Measured properties

According to lab measurements, Au(OH)3 (298 K) has a standard entropy of 190 J/(mol K).
According to lab measurements, Na2CO3 (298 K) has a standard entropy of 135.98 J/(mol K).